In the laboratory, CaNb2O6 (at 5-500 kHz, along a, 298 K) shows a static permittivity of 22.8.
According to lab measurements, Al2O3 (ceramic, alumina, at 100 MHz) has a static permittivity of 9.8.
In the laboratory, As2Se3 (amorphous) shows a static permittivity of 10.2.
According to lab measurements, Pb(Zr0.52Ti0.48)O3 (film, perovskite) has a static permittivity of 1100.